Reported measurements

Experiments find that KH2PO4 (tetragonal paraelectric, 298 K) has a piezoelectric coefficient d36 of 21 pC/N.